Laboratory data

CePO4 (monazite) by measurement -> unit cell a = 6.78 Å, b = 7.01 Å, c = 6.45 Å
Be22Mo (face-centred cubic) by measurement -> unit cell a = 11.63 Å